Values from experiment

composition & method & Curie temperature [K] \\
\hline
LaFe11.2Si1.8 (Fm-3c, NaZn13 type) & experiment & 216 \\
BaZn2Al3Fe13O27 (W-type hexaferrite) & experiment & 558 \\
Pr0.9Ca0.1MnO3 & experiment & 100 \\
GdI2 & experiment & 290 \\